Gd0.36Y0.64N (film, 8.3e+20 carriers per cm³, Hall, 298 K) was studied experimentally, and its electron mobility equals 15.2 cm²/(V s).
Al0.31Ga0.69N (film, 3.6e+18 carriers per cm³, undoped, n-type, before hydrogen plasma treatment) was studied experimentally, and its electron mobility equals 5.2 cm²/(V s).
GaAs (1.8e+16 carriers per cm³, n-type, as-grown, Hall) was studied experimentally, and its electron mobility equals 2667 cm²/(V s).
CoSb3 was studied experimentally, and its electron mobility equals 300 cm²/(V s).
ZnO (film, 4.4e+20 carriers per cm³, Al-doped, sputtered on glass at 340 C) was studied experimentally, and its electron mobility equals 49.5 cm²/(V s).
MgO (Fm-3m, rock-salt) was studied experimentally, and its electron mobility equals 2 cm²/(V s).
AlSb (F-43m, 77 K) was studied experimentally, and its electron mobility equals 700 cm²/(V s).
As measured, GaP (F-43m, 1e+17 carriers per cm³, zincblende, approximate, doping about 1e17 cm-3, 300 K) is found to have an electron mobility of 160 cm²/(V s).
Fe2O3 (ceramic, α, Ti-doped, drift, 1000 K) was studied experimentally, and its electron mobility equals 0.1 cm²/(V s).
As measured, MnO (Hall, 1473 K) is found to have an electron mobility of 9.3 cm²/(V s).
As measured, ZnS (zincblende, wurtzite, high purity, 300 K) is found to have an electron mobility of 180 cm²/(V s).
As measured, ZnO (film, 3.4e+19 carriers per cm³, 2 mol% F doped, polycrystalline spray-deposited film, Hall, 298 K) is found to have an electron mobility of 2.79 cm²/(V s).
PbTe (highest observed value, grown by travelling heater method, 4.2 K) was studied experimentally, and its electron mobility equals 8000000 cm²/(V s).
As measured, PbTe (purest material, drift, 300 K) is found to have an electron mobility of 1800 cm²/(V s).
GaAs (6.7e+06 carriers per cm³, undoped semi-insulating, LP-LEC grown, 300 K) was studied experimentally, and its electron mobility equals 5700 cm²/(V s).
SnO2 was studied experimentally, and its electron mobility equals 260 cm²/(V s).
As measured, Ga2O3 (5.1e+18 carriers per cm³, β, optical mobility from plasma broadening, taking m*=0.28; n-type, Sn-doped, along a) is found to have an electron mobility of 47 cm²/(V s).
As measured, InP (purest material, drift, 300 K) is found to have an electron mobility of 4600 cm²/(V s).
Ga2O3 (C2/m, film, β, unintentionally doped, MOCVD-grown, Hall, 298 K) was studied experimentally, and its electron mobility equals 176 cm²/(V s).
As measured, CdTe (approximate) is found to have an electron mobility of 1000 cm²/(V s).
As measured, CdTe (n-type, annealed in molten Zn or Cd, Hall, 303 K) is found to have an electron mobility of 600 cm²/(V s).
GaAs (film, 1e+13 carriers per cm³, undoped n-type epitaxial layer, 5 kG, Hall, 77 K) was studied experimentally, and its electron mobility equals 210000 cm²/(V s).
As measured, Cd2SnO4 (film, 1.2e+20 carriers per cm³, sputtered) is found to have an electron mobility of 20 cm²/(V s).
Ba7.99Ga15.80Cu0.03Sn30.17 (I-43m, 3.5e+19 carriers per cm³, type-VIII clathrate, n-type, Sn flux, Hall, 300 K) was studied experimentally, and its electron mobility equals 57.2 cm²/(V s).
Hg0.84Cd0.16Te (film, 2e+15 carriers per cm³, n-type epitaxial layer, low-temperature plateau below 100 K, Hall, 20 K) was studied experimentally, and its electron mobility equals 320000 cm²/(V s).
ZnSe (film, MOVPE-grown at 350 °C, 77 K) was studied experimentally, and its electron mobility equals 6455 cm²/(V s).
As measured, GaN (1.2e+17 carriers per cm³, hexagonal, n-type, Hall) is found to have an electron mobility of 470 cm²/(V s).
As measured, GaN (film, n-type, on sapphire with 20 nm GaN buffer, Hall, 298 K) is found to have an electron mobility of 900 cm²/(V s).
PbSe (Fm-3m, B1, 300 K) was studied experimentally, and its electron mobility equals 1020 cm²/(V s).
SnO2 (film, 8.4e+19 carriers per cm³, undoped, hydrolysis-deposited, 1100 A thick, Hall, 298 K) was studied experimentally, and its electron mobility equals 32 cm²/(V s).
As measured, ZnO (film, 6e+19 carriers per cm³, Ga-doped, n-type, N-implanted 1e16 cm-2, annealed in O2 at 550 C, Hall) is found to have an electron mobility of 21 cm²/(V s).
CdS (film, cubic, n-type polycrystalline film, chemical bath deposited at 55 C, Hall) was studied experimentally, and its electron mobility equals 0.3228 cm²/(V s).